According to lab measurements, In (mean over the temperature range, 273 to 383 K) has a heat capacity of 27.3 J/(mol K).

According to lab measurements, Te (A8) has a heat capacity of 25.56 J/(mol K).

According to lab measurements, Pd (298 K) has a heat capacity of 25.97 J/(mol K).

According to lab measurements, Sb2O4 (Pna21, 298 K) has a heat capacity of 114.6 J/(mol K).

In the laboratory, HoBr3 (298 K) shows a heat capacity of 98.8 J/(mol K).

In the laboratory, MnWO4 (298 K) shows a heat capacity of 124.08 J/(mol K).

In the laboratory, SiO2 (mean over 0-100 C, 273 to 373 K) shows a heat capacity of 48 J/(mol K).

In the laboratory, CaCO3 (aragonite, 298 K) shows a heat capacity of 82.3 J/(mol K).

According to lab measurements, Sn (β, 298 K) has a heat capacity of 26.4 J/(mol K).

In the laboratory, SiO2 (amorphous, 300 K) shows a heat capacity of 45 J/(mol K).

According to lab measurements, MgCO3 (R-3c, calcite type, 298 K) has a heat capacity of 75.55 J/(mol K).

In the laboratory, Lu3Al5O12 (Ia-3d, garnet) shows a heat capacity of 350 J/(mol K).

In the laboratory, Ag3Al (mean over 17-100 C, 290 to 373 K) shows a heat capacity of 100 J/(mol K).

In the laboratory, Pr (298 K) shows a heat capacity of 28.3 J/(mol K).

In the laboratory, NH4I (298 K) shows a heat capacity of 82 J/(mol K).

In the laboratory, Na3AlF6 (cryolite, 316 K) shows a heat capacity of 221.3 J/(mol K).

According to lab measurements, Ca(OH)2 (273 to 373 K) has a heat capacity of 89.5 J/(mol K).

In the laboratory, CsI (CsCl type) shows a heat capacity of 52.8 J/(mol K).

According to lab measurements, Sn (Fd-3m, grey tin, 298.15 K) has a heat capacity of 25.73 J/(mol K).

According to lab measurements, C (diamond, given as Cv, constant volume, 293 K) has a heat capacity of 6.03 J/(mol K).

According to lab measurements, BeF2 (crystalline, not glass, 300.04 K) has a heat capacity of 52.02 J/(mol K).

According to lab measurements, KF has a heat capacity of 48.6 J/(mol K).

According to lab measurements, In (I4/mmm, A6 (tetragonal), 298 K) has a heat capacity of 26.74 J/(mol K).

In the laboratory, Na (293 K) shows a heat capacity of 28.97 J/(mol K).

In the laboratory, BeS (298 K) shows a heat capacity of 34.1 J/(mol K).

According to lab measurements, Cr (293 K) has a heat capacity of 23.93 J/(mol K).

In the laboratory, Te (293 K) shows a heat capacity of 25.7 J/(mol K).

In the laboratory, BiBr3 (298 K) shows a heat capacity of 104.97 J/(mol K).

According to lab measurements, Zr has a heat capacity of 24.1 J/(mol K).

In the laboratory, KF (cubic) shows a heat capacity of 50.3 J/(mol K).

According to lab measurements, U (298 K) has a heat capacity of 27.68 J/(mol K).

In the laboratory, BaCl2 (293 K) shows a heat capacity of 76.8 J/(mol K).